Measured properties

By experiment, one obtains for KBr a Schottky defect formation energy of 55 kcal/mol.

By experiment, one obtains for LiF a Schottky defect formation energy of 58 kcal/mol.